Measured properties

[lab-measured] B4C (approximate guide value, abrasive grain): Knoop hardness = 22 GPa
[lab-measured] Al6Si2O13 (mullite, 1 kg load): Knoop hardness = 14 GPa
[lab-measured] Al2O3 (R-3c, α): Knoop hardness = 21 GPa
[lab-measured] Si3N4 (ceramic, from polysilazane precursor, extremely dense): Knoop hardness = 17 GPa
[lab-measured] Si ((111) face, unimplanted, load 0.098 N): Knoop hardness = 7.5 GPa
[lab-measured] MgO ((100) face, 100 gf load, approximate, scatter of 3 GPa): Knoop hardness = 8 GPa
[lab-measured] Al2O3 (sapphire): Knoop hardness = 22 GPa
[lab-measured] C (diamond): Knoop hardness = 90 GPa